formula	Seebeck coefficient (experimental) [μV/K]
BaSnO3 (film, 1.4e+19 carriers per cm³, La-doped, n-type, magnitude printed, 298 K)	-240
Zr (1500 K)	1.1
MoSe2 (P63/mmc, 2H, n-type, carrier density 0.35-1.6e17 cm-3, in the basal plane)	-900
Y2C3 (I-43d, polycrystal, Pu2C3 type, 293 K)	-11
MnSi1.75 (p-type, undoped, typically 2.0-2.5e21 holes per cm3 at room temperature, along c, 800 K)	250
Bi2Te3 (film, 2.7e+19 carriers per cm³, n-type, 298 K)	-207
Sb2Te3 (film, 2.6e+19 carriers per cm³, p-type, in film plane, mixed (00l) + (1011) orientation, 298 K)	130
Rh (373.1 K)	0.82
Au (99.99% pure, 373 K)	2.2
Cu (293 K)	1.9
Ru (orientation average, 200 K)	-1.5
KTaO3 (Pm-3m, 3.5e+17 carriers per cm³, perovskite, n-type, oxygen-deficient; printed without sign, 298 K)	-550